Laboratory data

Experiments find that MnSO4(H2O)7 (incongruent, dihydrate separates, approximate) has a melting point of 19 °C. Experiments find that CrF5(SbF5)2 has a melting point of -23 °C. Experiments find that Al2TiO5 (pseudobrookite) has a melting point of 1860 °C. Experiments find that Ho2Sn2Se7 (incongruent) has a melting point of 900 °C. Experiment gives Zn2SiO4 (R-3, willemite) a melting point of 1510 °C. Experiment gives YAl (incongruent) a melting point of 1160 °C. Experiments find that Fe(NO3)3(H2O)9 has a melting point of 50 °C. Experiment gives SiH3CN a melting point of 32 °C. Experiments find that RuO4 (orange form) has a melting point of 27 °C. Experiments find that TlSnSe2 (incongruent) has a melting point of 490 °C. Experiments find that CuO has a melting point of 1330 °C. Experiment gives CaBr2 (rutile type) a melting point of 742 °C. Experiment gives Sr8Ge2Bi8Se24 (orthorhombic) a melting point of 787 °C. Experiment gives Cr3Si (cubic) a melting point of 1770 °C. Experiments find that Al23O27N5 (ceramic, AlON) has a melting point of 2150 °C. Experiments find that Y2O3 (cubic) has a melting point of 2430 °C. Experiment gives MoO3 a melting point of 785 °C. Experiment gives InI3 (monoclinic) a melting point of 210 °C. Experiments find that K2Zn2(SO4)3 has a melting point of 484 °C. Experiments find that Rb2TaCl6 has a melting point of 756 °C. Experiments find that K3NbO4 (congruent) has a melting point of 950 °C. Experiment gives Cs3ScCl6 a melting point of 824 °C. Experiment gives P (white (P4)) a melting point of 44 °C. Experiment gives Se (trigonal) a melting point of 220 °C.